Reported measurements

Experiments find that Zr (Im-3m, β, bcc, 1140 K) has a density of 6.39 g/cm³.
Experiments find that Si3N4 (Fd-3m, cubic spinel, X-ray density) has a density of 4 g/cm³.
Experiments find that UB2 (hexagonal, theoretical (X-ray) density) has a density of 12.69 g/cm³.
Experiments find that SrHo2S4 (Pnma, CaFe2O4 type) has a density of 5.37 g/cm³.
Experiments find that CoSO4(H2O)6 (C2/c, moorhouseite) has a density of 1.97 g/cm³.
Experiment gives Hg2Cl2 a density of 7.16 g/cm³.
Experiment gives Np (293 K) a density of 20.25 g/cm³.
Experiment gives Ca5Mn(Si3O9)2 (P-1, dalnegorskite, calculated from X-ray cell, natural sample with some Fe on Mn site) a density of 3.062 g/cm³.
Experiments find that Sn (from specific gravity, average value) has a density of 7.3 g/cm³.
Experiments find that Li2O2 (hexagonal) has a density of 2.363 g/cm³.
Experiments find that NaAl3Si3O10(OH)2 (paragonite, from specific gravity) has a density of 2.85 g/cm³.
Experiments find that As2S3 (amorphous) has a density of 3.15 g/cm³.
Experiments find that C (β-graphite) has a density of 2.26 g/cm³.
Experiments find that CaFe3(SiO4)2(OH) (ilvaite) has a density of 3.99 g/cm³.
Experiment gives KGe (cubic) a density of 2.78 g/cm³.
Experiments find that Ba(ClO3)2(H2O) has a density of 3.2 g/cm³.
Experiments find that CdS (hexagonal, 298 K) has a density of 4.826 g/cm³.
Experiment gives SiO2 (amorphous, film, ion beam sputtered, Spector with GC parameters) a density of 2.33 g/cm³.
Experiments find that Ti0.596Nb0.404 (β (bcc)) has a density of 6.189 g/cm³.
Experiments find that SnO2 has a density of 6.9 g/cm³.
Experiment gives Na (initial density of shock-test sample) a density of 0.968 g/cm³.
Experiments find that HfC (ceramic, bulk density) has a density of 12.2 g/cm³.
Experiments find that Te (printed as specific gravity) has a density of 6.2 g/cm³.
Experiments find that ZrSiO4 (I41/amd, zircon, given as specific gravity) has a density of 4.7 g/cm³.